Experimental results

Mg (77 K) by measurement -> resistivity 0.6 μΩ cm
VSi2 (film, lowest reported thin-film value, 295 K) by measurement -> resistivity 50 μΩ cm
W0.97Re0.03 (1773 K) by measurement -> resistivity 54 μΩ cm
As (α, 293 K) by measurement -> resistivity 33 μΩ cm
Pt (200 K) by measurement -> resistivity 6.9 μΩ cm
Cu (polycrystal, wrought, oxygen-free, 99.99+% purity) by measurement -> resistivity 1.7 μΩ cm
ZrC (293 K) by measurement -> resistivity 63 μΩ cm
Pt0.8234Ru0.1766 by measurement -> resistivity 42 μΩ cm